Reported measurements

C (diamond, 298 K) by measurement -> heat capacity 6.06 J/(mol K)
Sn (single value tabulated for 0-200 C) by measurement -> heat capacity 27.3 J/(mol K)
P (crystalline reference form, 298 K) by measurement -> heat capacity 23.824 J/(mol K)
TiSi2 (298.15 K) by measurement -> heat capacity 65.5 J/(mol K)
Eu (298 K) by measurement -> heat capacity 27.7 J/(mol K)
AlCl3 (CrCl3 type, 298 K) by measurement -> heat capacity 92 J/(mol K)
CuI by measurement -> heat capacity 54.8 J/(mol K)
Zr (300 K) by measurement -> heat capacity 25.22 J/(mol K)